compound	formation enthalpy (experimental) [kJ/mol]
AlAs (298.15 K)	-116.32
MnS2 (hauerite, 298 K)	-223.8
NaAlSi3O8 (low albite, 298.15 K)	-3935.1
Ca2Fe5Si8O22(OH)2 (C2/m, Fe-tremolite, 298 K)	-10527
Cu2O (298 K)	-167.5
WC (298 K)	-40.166
CaH2 (298 K)	-186.2
Fe2TiO4 (ulvöspinel, 298.15 K)	-1493.8
PrO1.804 (298 K)	-948.31
MnP (rhomb, 298 K)	-96.2
Cs2U2O7 (298.15 K)	-3220
Gd2(SeO3)3(H2O)8 (amorphous, amorphous precipitate, 298.15 K)	-5168
Be(OH)2 (298 K)	-897.9
MgGeO3 (298 K)	-1208.3
Fe2O3 (from enthalpy of combustion of the metal)	-824.2
HgO (yellow, 298 K)	-90
Fe2B	-71
UO3 (ε, 298.15 K)	-1217.2
Nb3Cl8 (Nb3Cl8 type)	-1610
Ag2S (orthorhombic, 298.15 K)	-31.8
Fe2N	-13
Al7Cr (θ)	-107
SrBr2(NH3)	-831
CaH2 (298.15 K)	-189
Zn3N2 (298 K)	-25
GdH2	-196
MgCl2 (298 K)	-644.3
Cr3C2 (298 K)	-80.8
NaF (villiaumite, 298.15 K)	-570.3
Mg(NO3)2(H2O)6 (monoclinic)	-2605
PCl5 (from solid P and Cl2 gas)	-443
ZnSiO3 (monoclinic, 298 K)	-1262